Values from experiment

Ru(NH3)6Cl2 (relative to Ru metal, for Ru, 4.2 K) | experimental | isomer shift -0.92 mm/s
K2FeF5(H2O) (against metallic iron, for Fe, 298 K) | experimental | isomer shift 0.45 mm/s
YbCl3 (relative to YbCl2.3, 84 keV transition, for Yb) | experimental | isomer shift 0.2 mm/s
Fe2Ti (P63/mmc, hexagonal Laves, against stainless steel, for Fe, 298 K) | experimental | isomer shift -0.186 mm/s
Ho1.162Fe4B4 (relative to α-Fe, for Fe, 300 K) | experimental | isomer shift 0.037 mm/s
EuPd3 (153Eu 97-keV transition, relative to Eu2O3, for Eu, 4.2 K) | experimental | isomer shift -3.1 mm/s
EuCoO3 (perovskite, relative to SmF3 source, for Eu, 298 K) | experimental | isomer shift 0.727 mm/s
RuO4 (relative to Ru metal, for Ru) | experimental | isomer shift 1.06 mm/s
Fe(NH3)6Cl2 (relative to Fe metal, for Fe, 295 K) | experimental | isomer shift 1.02 mm/s
CsTeF5 (against 125I/Cu, for Te, 80 K) | experimental | isomer shift 0.93 mm/s
CsNO3 (relative to BaAl4, converted from 133Ba/CaF2 reference via CsCl, for Cs, 4.2 K) | experimental | isomer shift -0.32 mm/s
Sm0.77Y0.23S (against EuF3 source, for Sm, 298 K) | experimental | isomer shift -0.37 mm/s
Gd1.141Fe4B4 (relative to α-Fe, for Fe, 300 K) | experimental | isomer shift 0.022 mm/s
GdFe3 (R-3m, PuNi3 type, h2 site, relative to sodium nitroprusside, for Fe, 4.2 K) | experimental | isomer shift 0.3 mm/s
AgGaTe2 (against ZnTe source, for Te) | experimental | isomer shift 0 mm/s
FeNb0.6W0.4O4 (Fe3+ doublet, relative to Rh matrix, for Fe, 300 K) | experimental | isomer shift 0.34 mm/s
Fe2.8Sn0.2O4 (powder, against CaSnO3 source at same temperature; magnetic pattern, Sn4+, for Sn, 80 K) | experimental | isomer shift 0.22 mm/s
(NH4)2OsBr6 (189Os 69.6 keV transition, relative to 189Ir metal source, for Os) | experimental | isomer shift 0.073 mm/s
Sb2O5 (relative to beta-Sn source, for Sb) | experimental | isomer shift 12.7 mm/s
SnI2 (relative to SnO2, for Sn) | experimental | isomer shift 3.85 mm/s
ZnFeF5(H2O)2 (powder, inverse weberite, Fe3+ site, relative to metallic iron at 300 K, for Fe) | experimental | isomer shift 0.44 mm/s
Ag2FeSnS4 (relative to BaSnO3 source, for Sn) | experimental | isomer shift 1.31 mm/s
EuAg5 (relative to EuF3/SmF3, 151Eu 21.6 keV, for Eu) | experimental | isomer shift -10.1 mm/s
Fe79P16B5 (amorphous, average, relative to pure iron, for Fe, 298 K) | experimental | isomer shift 0.22 mm/s